Measurements on Fe0.8185Mn0.1815 (polycrystal, for Mn, 983 to 1573 K) yield a diffusion prefactor D0 of 0.19 cm²/s.